Values from experiment

Q: What Curie temperature has been measured for La0.94Bi0.06Mn0.75Cr0.25O3 (orthorhombic perovskite)?
A: 127 K.

Q: What Curie temperature has been measured for Gd2Fe14C?
A: 643 K.

Q: What Curie temperature has been measured for PdMnSb?
A: 535 K.

Q: What Curie temperature has been measured for Fe2CrAl (polycrystal, B2)?
A: 297 K.